composition, source, saturation moment per atom [μB]
Zn0.9Mn0.1O (film), lab-measured, 0.0075
Pr2Ni7, lab-measured, 0.484
"Ti2FeRh5B2 (P4/mbm, at 7 T, 5 K)", lab-measured, 0.23
"GdNi2 (Fd-3m, C15 Laves (MgCu2 type))", lab-measured, 2.37